Experiments find that CdTe (adiabatic, 298 K) has a bulk modulus of 42.4 GPa.

Experiment gives Ge (Fd-3m, diamond, adiabatic) a bulk modulus of 79 GPa.

Experiments find that NaCl (Fm-3m, NaCl structure, 800 K) has a bulk modulus of 15.7 GPa.

Experiment gives Mn (cubic, adiabatic, 293 K) a bulk modulus of 125 GPa.